Experimental results

In the laboratory, Sb2O3 (valentinite, 298.15 K) shows a standard entropy of 123 J/(mol K).

According to lab measurements, ZnSe (α, 298.15 K) has a standard entropy of 71.94 J/(mol K).